Reported measurements

Q: What elastic constant C33 has been measured for AlN (P63mc, wurtzite, 298 K)?
A: 389 GPa.

Task: give the experimental result for ZnO.
Answer: elastic constant C33 210.6 GPa

Task: give the experimental result for ZnS (P63mc, wurtzite, 298 K).
Answer: elastic constant C33 138 GPa

Q: What elastic constant C33 has been measured for Zn (hcp)?
A: 61.8 GPa.

Q: What elastic constant C33 has been measured for CdS (greenockite, constant electric field, 298 K)?
A: 94.8 GPa.

Q: What elastic constant C33 has been measured for SiO2 (β-SiO2 (hexagonal), 873 K)?
A: 110 GPa.

Q: What elastic constant C33 has been measured for SrMoO4 (tetragonal, 298 K)?
A: 104 GPa.

Task: give the experimental result for SiO2 (β, 873 K).
Answer: elastic constant C33 110 GPa

Q: What elastic constant C33 has been measured for C (graphite, highly oriented pyrolytic graphite)?
A: 35 GPa.

Task: give the experimental result for H2O (P63/mmc, ice Ih, isothermal, corrected from adiabatic data, 257 K).
Answer: elastic constant C33 14.76 GPa

Q: What elastic constant C33 has been measured for Ho?
A: 79.6 GPa.

Q: What elastic constant C33 has been measured for Zr (P63/mmc, hcp, 298 K)?
A: 165.17 GPa.

Task: give the experimental result for B (R-3m, β-B).
Answer: elastic constant C33 473 GPa

Q: What elastic constant C33 has been measured for Ti (P63/mmc, hcp, 298 K)?
A: 183 GPa.

Task: give the experimental result for SiO2 (α-quartz, cultured quartz, constant electric field, 296 K).
Answer: elastic constant C33 105.78 GPa

Q: What elastic constant C33 has been measured for C56.4SbCl5 (stage 4)?
A: 30.82 GPa.